Laboratory data

Task: give the experimental result for Co (298 K).
Answer: bulk modulus 181.42 GPa

Task: give the experimental result for P (red, 298 K).
Answer: bulk modulus 10.9 GPa